Values from experiment

[measured] Tm3Ni7B2 (P63/mmc, 298 K): unit cell = c = 14.23 Å
[measured] Ni2PSn (T5, Ni2PSn type): unit cell = a = 12.76 Å
[measured] Ho2PdSi3 (P6/mmm, AlB2 type, AlB2-type subcell): unit cell = a = 4.08 Å, c = 4.02 Å
[measured] Ce (Fm-3m, fcc): unit cell = a = 5.12 Å
[measured] ZnGa2S4 (I-42m, powder, tetragonal): unit cell = a = 5.3 Å
[measured] RhAsTe (pyrite-type derivative, 298 K): unit cell = a = 6.17 Å
[measured] Zr0.85Y0.15O1.925 (Fm-3m): unit cell = a = 5.13 Å
[measured] IrSn1.5Te1.5 (trigonal): unit cell = c = 16.16 Å
[measured] Li2MgSnSe4 (orthorhombic): unit cell = a = 8.4 Å, b = 7.18 Å, c = 6.73 Å
[measured] HF (orthorhombic): unit cell = a = 3.42 Å, b = 4.32 Å, c = 5.41 Å
[measured] Sn (semimetallic form): unit cell = a = 6.49 Å
[measured] GaTe (GaTe type, monoclinic): unit cell = a = 17.37 Å, b = 4.07 Å, c = 10.44 Å